composition	breakdown field (measured) [MV/cm]
SiO2 (amorphous, film, approximate; PECVD film on n-type 4H-SiC, annealed in N2O at 1150 C, 298 K)	9
NaF (optical-frequency field, bulk, uncertain up to 50%)	10.8
KBr	0.8
Al2O3 (ceramic, 99.5% purity substrate)	0.24
KF (at 1060 nm, optical breakdown, 30 ps Nd:YAG laser pulses)	8.34
AlN (ceramic, dielectric strength of sintered substrate with yttria)	0.15
AlN (film, polycrystalline laser CVD film, 0.3-1.2 um thick)	3
Ta2O5 (film, 16 nm ECR-PECVD film on p-Si, 750 C O2 annealed, physical breakdown)	3.3
BeO (ceramic, 0.032 inch thick)	0.24
Al2O3 (ceramic, 99.5% Al2O3, dense, dc, 2.54 mm thick under oil, 298 K)	0.315
SiO2	10
Al2O3 (ceramic, nominal 99.5% Al2O3, 0.25 mm thick specimen, 298 K)	0.331
Ga2O3 (film, β, monoclinic, 88 nm thermal oxide on GaN)	3.85
GaN (300 K)	2.7
SiC (6H)	3.2
Gd2O3 (film, 45 A thick epitaxial film on GaAs)	10
Ta2O5 (film)	5.4
TiO2 (film, anodic oxide)	1
GaN (undoped, 298 K)	3.3
GaSb (maximum reported value, 300 K)	0.05
InP0.82S4.0 (film, typical value, layer grown by thermal sulfurization of InP at 270-280 C)	7
PbZr0.52Ti0.48O3 (amorphous, film, 0.5 wt% Nb2O5 added, 0.3 um sol-gel film, 298 K)	0.53
Si (critical field, depends on doping, 298 K)	0.3
Si (diamond, approximate)	0.3
Si (300 K)	0.37
SiC (4H, 300 K)	3.3
SiC (4H, n-type, doping 1e17 cm-3)	3.3
SiO2 (amorphous, approximate)	0.3
AlN (P63mc, ceramic, wurtzite, 298 K)	0.15
SiC (P63mc, 6H, donor density 3e16 cm-3, in the basal plane, 298 K)	1.7
Si3N4 (amorphous, film, LPCVD, 4-8 at% H)	10
SiO2 (amorphous, film, 27 nm thermal gate oxide in MOS structure, wet-cleaned Si, averaged)	7.7